Experimental results

formula & method & vacancy formation energy [eV] \\
\hline
Ge (from quenched-in acceptor density) & experiment & 1.9 \\
Kr (solid) & experiment & 0.077 \\